[measured] TiO2 (I41/amd, anatase, 770 K): unit cell = a = 3.794 Å, c = 9.559 Å
[measured] Er(OH)2Cl (1s monoclinic): unit cell = a = 6.14 Å, b = 3.6 Å, c = 6.61 Å